Some typical values of the forbidden gap are 2.5 eV for Ag2CO3, 0 eV for La2C3, 2.2 eV for CF0.5 and 0 eV for Mo3C2.